Experimental results

| formula | density [g/cm³], measured |
|---|---|
| Mg1.9V3O8 (monoclinic, calculated from unit cell) | 3.41 |
| Cu0.706Zn0.294 (polycrystal, annealed 70-30 brass) | 8.5 |
| Y2O2S | 4.9 |
| K4Fe(CN)6(H2O)3 (I41/a, tetragonal) | 1.85 |
| Pu (Im-3m, ε, bcc, high-temperature phase, actual measurement temperature unclear) | 16.51 |
| MgHPO4(H2O)3 | 2.12 |
| S | 2.079 |
| Al5Cu2Mg8Si6 (Q phase, hexagonal) | 2.79 |
| Na2Cr2O7(H2O)2 (monoclinic) | 2.35 |
| InCl2 (298 K) | 3.66 |
| Sn (α, 293 K) | 5.8 |
| BaFe2Si2O7 (andremeyerite) | 4.15 |
| Mg2(H2O)(BP3O9(OH)4) (orthorhombic, calculated from X-ray cell) | 2.547 |
| NaNO3 (nitratine, from specific gravity) | 2.27 |
| TiO2 (P42/mnm, powder, rutile, pigment, given as specific gravity) | 4.2 |
| BaMnF6 (BaGeF6 type, X-ray density) | 4.58 |
| ZrO2 (ceramic, tetragonal, Y2O3-stabilised) | 6.09 |
| MgTiO3 (geikielite) | 3.896 |
| Bi5Cu4S10 (C2/m, X-ray density) | 6.39 |
| Na2FeNO(CN)5(H2O)2 | 1.7 |
| SiO2 (quartz, amethyst, specific gravity) | 2.66 |
| Cs2LiYBr6 (elpasolite, Ce-doped) | 4.15 |
| NH4Br (solid, cubic, 280 K) | 2.4373 |
| As (α (metallic, rhombohedral)) | 5.72 |
| RuO2 (tetragonal, relative density) | 6.97 |
| BaCO3 (witherite, listed as specific gravity) | 4.31 |
| MgSiO3 (enstatite, approximate value) | 3.2 |
| MgSO4(H2O)6 (hexahydrite) | 1.757 |
| LaCl3 | 3.82 |
| Ga2O3 (R-3c, α (corundum type), 297 K) | 6.4762 |
| Cd(NH2)2 (powder, described as amorphous powder) | 3.05 |
| K3Sb (cubic, X-ray density) | 2.59 |